Task: give the experimental result for Cu2GeTe3 (tetragonal, X-ray density from measured cell).
Answer: density 6.1 g/cm³

Q: What density has been measured for CaCO3 (powder, chalk pigment)?
A: 2.7 g/cm³.

Task: give the experimental result for Ho (α, hcp, 293 K).
Answer: density 8.8 g/cm³

Q: What density has been measured for Fe2(SeO3)3(H2O)6 (mandarinoite)?
A: 2.9 g/cm³.